Experiments find that Sr10(SiO4)(PO4)4(SO4)F2 (hexagonal, calculated from X-ray cell) has a density of 4.1 g/cm³.